Measured properties

HgBa2CaCu2O6 (tetragonal, 1212) | experimental | superconducting temperature 122 K